Experimental results

Researchers measured SiC (F-43m, film, 3.6e+17 carriers per cm³, 3C, p-type, TMA-doped, Si substrate removed, Hall) and found that its hole mobility is 22.6 cm²/(V s).
Researchers measured ZnSiAs2 and found that its hole mobility is 50 cm²/(V s).
When Ge (Fd-3m, diamond, low doping, about 1e15 cm-3, 298 K) is measured, the hole mobility is 1900 cm²/(V s).
When ZnO (film, 9e+16 carriers per cm³, p-type, N-doped, homoepitaxial MBE film, Hall) is measured, the hole mobility is 2 cm²/(V s).
Researchers measured C (Fd-3m, diamond, natural, highest value in selected high-quality crystals, Hall) and found that its hole mobility is 2010 cm²/(V s).
When Bi2Te3 (p-type, approximate) is measured, the hole mobility is 500 cm²/(V s).
When Sb2S3 (orthorhombic, 300 K) is measured, the hole mobility is 45 cm²/(V s).
Researchers measured Pb0.8Sn0.2Te (6.7e+19 carriers per cm³, p-type, 1.9e-3 at.% Ag, Hall, 77 K) and found that its hole mobility is 240 cm²/(V s).